AgPbSbS3 (freieslebenite, monoclinic) | lab-measured | unit cell a = 7.518 Å
Mn3(PO4)2(H2O)3 (reddingite) | lab-measured | unit cell a = 8.75 Å, b = 10.173 Å, c = 9.59 Å
TiCo (Pm-3m, CsCl type (B2)) | lab-measured | unit cell a = 2.996 Å
NiI2 (R-3m, C19) | lab-measured | unit cell a = 3.91 Å, c = 19.67 Å
CsCrO3F (I41/a, scheelite) | lab-measured | unit cell a = 5.712 Å, c = 14.5 Å
ZnFeMnO4 (spinel) | lab-measured | unit cell a = 8.494 Å
Hg3S2I2 (orthorhombic) | lab-measured | unit cell a = 9.799 Å
LiI (Fm-3m, rock-salt) | lab-measured | unit cell a = 6.031 Å
Ce (Fm-3m, α, fcc, low-temperature phase, formed below -157 C) | lab-measured | unit cell a = 4.85 Å
MgO (Fm-3m, rock salt) | lab-measured | unit cell a = 4.215 Å
Cu2CoGeS4 (tetragonal) | lab-measured | unit cell c = 10.471 Å
NbC0.91 (Fm-3m, δ, B1 (rock-salt)) | lab-measured | unit cell a = 4.469 Å
Ti2S3 (hP6.7) | lab-measured | unit cell a = 3.442 Å, c = 11.44 Å
V2AsC (P63/mmc) | lab-measured | unit cell a = 3.11 Å, c = 11.3 Å
DyCl3 (monoclinic) | lab-measured | unit cell a = 6.91 Å, b = 11.97 Å, c = 6.4 Å
Ag0.88Ce3GeS7 (hexagonal, along a) | lab-measured | unit cell a = 10.39 Å
MgBr2(H2O)6 (powder, monoclinic) | lab-measured | unit cell a = 10.29 Å, b = 7.334 Å, c = 6.211 Å
Nb0.9V0.1 (arc-melted, annealed) | lab-measured | unit cell a = 3.3 Å
MgLa (CsCl type) | lab-measured | unit cell a = 3.973 Å
YB6 (Pm-3m, polycrystal, CaB6 type, prepared by borothermal method) | lab-measured | unit cell a = 4.102 Å
TiAu2 (I4/mmm, MoSi2 type) | lab-measured | unit cell a = 3.43 Å
FeSb2 (marcasite type) | lab-measured | unit cell a = 5.819 Å, b = 6.52 Å, c = 3.189 Å
Pb6Bi2S9 (heyrovskyite) | lab-measured | unit cell a = 13.705 Å, b = 31.194 Å, c = 4.121 Å
K4Na4Al8Si8O32(H2O)10 (powder, amicite) | lab-measured | unit cell a = 10.232 Å